{"formula": "Y3Al5O12 (Nd-doped, 4.2e19 per cm3, 133 K)", "source": "measured", "thermal conductivity [W/(cm K)]": 0.319}
{"formula": "Cr (purity at least 99.9%, 1200 K)", "source": "measured", "thermal conductivity [W/(cm K)]": 0.624}
{"formula": "MnTe0.95As0.05 (p-type thermoelectric material, 673 K)", "source": "measured", "thermal conductivity [W/(cm K)]": 0.006}
{"formula": "ZnSnAs2 (distorted zincblende, disordered phase, p-type)", "source": "measured", "thermal conductivity [W/(cm K)]": 0.07}